Reported measurements

Al6Si2O13 (mullite, theoretical (fully dense)) | measured | density 3.22 g/cm³